{"formula": "V2(VO)(P2O7)2", "source": "experimental", "unit cell": "a = 17.459 Å, b = 12.185 Å, c = 5.243 Å"}
{"formula": "C (P6/mmm, chaoite)", "source": "experimental", "unit cell": "a = 8.948 Å, c = 14.078 Å"}